Experimental results

## IrAs3 (Im-3, skutterudite, shorter edge of anion ring, for As-As, 298 K)
Measured results
bond length: 2.47 Å

## B (R-3m, β-rhombohedral, mean, around the six-coordinate single B atom, for B-B)
Measured results
bond length: 1.69 Å

## CaWO4 (I41/a, scheelite, four longer of eight Ca-O bonds, for Ca-O)
Measured results
bond length: 2.479 Å

## CaSnSiO5 (C2/c, malayaite, mean of 7 bonds, for Ca-O)
Measured results
bond length: 2.49 Å

## Hg2F2 (tetragonal, for Hg-Hg)
Measured results
bond length: 2.51 Å

## Cs2Ti4Nb6Cl18O6 (mean, inner O ligand, for Nb-O)
Measured results
bond length: 2.023 Å

## Ca (Im-3m, γ, A2 (bcc), for Ca-Ca, 740 K)
Measured results
bond length: 3.88 Å

## BaSi4O9 (mean over octahedral Si site, for Si-O, 298 K)
Measured results
bond length: 1.763 Å

## YbAs (Fm-3m, NaCl type (B1), for Yb-As)
Measured results
bond length: 2.845 Å

## Mg2SiO4 (forsterite, mean over M(2) octahedron, for Mg-O)
Measured results
bond length: 2.135 Å

## HfFe6Ge6 (P6/mmm, HfFe6Ge6 type, shortest Fe-Fe distance, 6i-6l, for Fe-Fe)
Measured results
bond length: 2.51 Å

## Hg2F2 (for Hg-Hg)
Measured results
bond length: 2.507 Å

## (NH4)2TeS4O6 (for S-S)
Measured results
bond length: 2.11 Å

## Ba(N3)2 (monoclinic, for Ba-N)
Measured results
bond length: 2.937 Å

## Rb2Pd(CN)4(H2O)1 (C1-N1, uncorrected for thermal motion, for C-N)
Measured results
bond length: 1.164 Å

## PCl5 (CsCl type, PCl4+ PCl6-, in PCl4+ cation, for P-Cl)
Measured results
bond length: 1.97 Å